composition, source, density [g/cm³]
Nb (specific gravity of solid metal), lab-measured, 8.57
U3O8, lab-measured, 8.38
NaAl3(OH)4(PO4)2(H2O)2 (wardite), lab-measured, 2.8
VI2 (P-3m1), lab-measured, 5.25
"BiAlO3 (perovskite, from unit-cell volume)", lab-measured, 8.201
Ti (293 K), lab-measured, 4.504
"ZnHg3S2Cl4 (hexagonal, calculated from lattice parameters)", lab-measured, 5.861
NaClO4, lab-measured, 2.5
Er(OH)3 (P63/m), lab-measured, 6.09
CsNO3 (298 K), lab-measured, 3.69
"Ni3Si (Pm-3m, L12)", lab-measured, 7.91
"K2Se (Fm-3m, fluorite)", lab-measured, 2.29
"Fe3Al2(SiO4)3 (Ia-3d, almandine)", lab-measured, 4.313
"CsO2 (tetragonal, 298 K)", lab-measured, 3.77
"Al2SiO5 (sillimanite, approximate value)", lab-measured, 3.22
Ca10(PO4)6ClF (hexagonal), lab-measured, 3.14